Values from experiment

Researchers measured Ba2Co2Fe12O22 (ferroxplana) and found that its density is 5.4 g/cm³.
Researchers measured TaC (cubic face-centered) and found that its density is 14 g/cm³.
Researchers measured Cd2P2O7 and found that its density is 5 g/cm³.
Researchers measured YN and found that its density is 5.9 g/cm³.
Researchers measured Fe2SiO4 (293 K) and found that its density is 4.3 g/cm³.
When MgO (printed as specific gravity) is measured, the density is 3.6 g/cm³.
Researchers measured Bi6Pb4S9Se4 (P2/m, weibullite, calculated from X-ray cell) and found that its density is 7 g/cm³.
When NaN3 (hexagonal) is measured, the density is 1.9 g/cm³.